Measured properties

Mn3GaN0.98 (perovskite, on cooling, first-order transition) | experimental | Néel temperature 293 K
FeSiO3 (orthoferrosilite) | experimental | Néel temperature 38 K
RbO2 (assignment as Neel point tentative; second transition at 14.7 K) | experimental | Néel temperature 15.1 K
V4O7 (Magnéli, triclinic) | experimental | Néel temperature 34 K
TbAg2In (Fm-3m, L2_1 (Heusler)) | experimental | Néel temperature 8.8 K
TbMnO3 (onset of incommensurate sinusoidal spin-density-wave order) | experimental | Néel temperature 41 K
La2CuO4 (approximate, undoped) | experimental | Néel temperature 300 K
MnS (α (alabandite), approximate value) | experimental | Néel temperature 160 K
CeRhGe3 (I4mm, BaNiSn3 type, highest of three magnetic transitions) | experimental | Néel temperature 14.6 K
EuTe (bulk) | experimental | Néel temperature 9.6 K
LiDyF4 (I41/a, scheelite) | experimental | Néel temperature 0.62 K
CoBr2(H2O)6 (C2/m, monoclinic) | experimental | Néel temperature 3.2 K
Sm (ordering of hexagonal sites) | experimental | Néel temperature 106 K
Cr0.85Re0.15 | experimental | Néel temperature 540 K
Nd0.5Ca0.5MnO3 | experimental | Néel temperature 160 K
CeCu2Si2 | experimental | Néel temperature 0.8 K
Ru2MnGa (L21) | experimental | Néel temperature 15 K
Fe2O3 (R-3c, hematite, canted antiferromagnet) | experimental | Néel temperature 950 K
TmCu2Si2 (approximate) | experimental | Néel temperature 2.8 K
EuSn3 (in 6.5 kOe field) | experimental | Néel temperature 36.5 K
BiFeO3 (bulk form) | experimental | Néel temperature 643 K
CaFeF5 | experimental | Néel temperature 21 K
EuFe2As2 (I4/mmm, polycrystal, BaAl4 type, spin-density-wave order of Fe2As2 layers) | experimental | Néel temperature 195 K
Er0.75Pr0.25 (polycrystal) | experimental | Néel temperature 42.8 K